Measured properties

## Pb (fcc)
Measured results
Debye temperature: 96 K

## CuZn (Pm-3m, β' (CsCl type), from Mössbauer second-order Doppler shift, about 49 at.% Zn)
Measured results
Debye temperature: 252 K

## KBr
Measured results
Debye temperature: 173 K

## Pb (low-temperature limit, calorimetric)
Measured results
Debye temperature: 108 K

## Cu (limit T to 0 K, calorimetric)
Measured results
Debye temperature: 344 K

## Na0.7WO3 (cubic, Hill average of single-crystal elastic constants, elastic, 436 K)
Measured results
Debye temperature: 558.4 K

## Co (fit at T near theta/2, calorimetric)
Measured results
Debye temperature: 440 K

## Ba8Pt2.7Ge41.8 (type-I clathrate, from thermal expansion)
Measured results
Debye temperature: 231 K

## Ag (fit where Cv is about half the Dulong-Petit value, calorimetric)
Measured results
Debye temperature: 215 K

## ZnS (low-temperature limit, approximate, calorimetric)
Measured results
Debye temperature: 315 K

## Nb0.058Mo0.346Re0.139Ru0.380Rh0.077 (P63/mmc, hcp, calorimetric)
Measured results
Debye temperature: 338 K

## Mn2SiO4 (derived from measured elastic moduli at T, elastic, 500 K)
Measured results
Debye temperature: 525 K